Experimental results

When Li2SO4(H2O) (monoclinic, point group 2) is measured, the piezoelectric coefficient d34 is -2.1 pC/N.